SrTiO3 (at 589 nm) by measurement -> refractive index 2.4
ZnO by measurement -> refractive index 2.1
PbCl2 (at 589 nm, cotunnite, least principal value) by measurement -> refractive index 2.2
ZnS (F-43m, at 589 nm, sphalerite, mineral) by measurement -> refractive index 2.4